Values from experiment

## ZrBr4 (298 K)
Measured results
formation enthalpy: -761 kJ/mol